Experimental results

compound, source, thermal conductivity [W/(m K)]
Si3N4 (293 K), measured, 30.7
"Bi (polycrystal, 150 K)", measured, 11.8
"Al6Si2O13 (ceramic, mullite, 773 K)", measured, 4.4
"Ga2O3 (β, undoped, along [100], 298 K)", measured, 12.2
"Al2O3 (R-3c, sapphire, 5 K)", measured, 184
Cu0.381Ni0.619 (373 K), measured, 25.586
BeO (hexagonal), measured, 218
"YB66 (Fm-3c, 100 K)", measured, 2
"Al (approximate value, 298 K)", measured, 237
"Al (fcc, 293 K)", measured, 222
"Be (commercially pure, 293 K)", measured, 194
"CaCO3 (ceramic, calcite, 373 K)", measured, 3.9